CuGaS2 (chalcopyrite, direct, 298 K) was studied experimentally, and its band gap equals 2.5 eV. InP (direct, 0 K) was studied experimentally, and its band gap equals 1.4 eV. Cs3Sb (film, 298 K) was studied experimentally, and its band gap equals 1.6 eV. As measured, KCl (Fm-3m, rock-salt, approximate) is found to have a band gap of 8.5 eV. As measured, GaAs (bulk, p-type) is found to have a band gap of 1.4 eV. As measured, CuCl (γ, cubic) is found to have a band gap of 3.4 eV. NiO (p-type) was studied experimentally, and its band gap equals 3.3 eV. As measured, Ga2O3 (C2/m, β) is found to have a band gap of 4.9 eV. As measured, HgO is found to have a band gap of 1.9 eV. Hg3S2Cl2 (β) was studied experimentally, and its band gap equals 2.6 eV. CaS (Fm-3m, rock salt, indirect) was studied experimentally, and its band gap equals 4.8 eV. As measured, CaTiO3 (approximate) is found to have a band gap of 3.6 eV. As measured, CdSe is found to have a band gap of 1.9 eV. As measured, KYGeS4 (monoclinic) is found to have a band gap of 3.1 eV. As measured, InP (cubic (-43m)) is found to have a band gap of 1.4 eV. K2CsSb (Fm-3m, cubic, AlCu2Mn type, p-type) was studied experimentally, and its band gap equals 1.0 eV. As measured, CdAs2 (tetragonal, in the basal plane, 0 K) is found to have a band gap of 1.0 eV. As measured, SiC (α, 6H, 298 K) is found to have a band gap of 2.9 eV. As measured, SnTe (Fm-3m, rock-salt, approximate, direct or nearly direct, 298 K) is found to have a band gap of 0.2 eV. As measured, Rb3Sb (Fm-3m, cubic, Li3Bi type, p-type) is found to have a band gap of 1.0 eV. As measured, ZnGeAs2 (thermal gap, extrapolated to 0 K, conductivity, 0 K) is found to have a band gap of 1.2 eV. As measured, CuAlSe2 (chalcopyrite, direct, 298 K) is found to have a band gap of 2.7 eV. SbSeBr was studied experimentally, and its band gap equals 1.8 eV. As measured, Sn (semiconducting form, conduction and valence bands touch) is found to have a band gap of 0.0 eV.